Values from experiment

formula, source, Young's modulus [GPa]
"Si3N4 (whisker, typical value)", lab-measured, 379